| Compound | Bandgap (eV) |
|---|---|
| Ce3Pt3Sb4 | 0.08 |
| Ce5Si3 | 0 |
| Ce6Si4S17 | 2.56 |
| CePdIn | 0 |
| KCeSe4 | 1.59 |
| silver(I) chloride (AgCl) | 3.2 |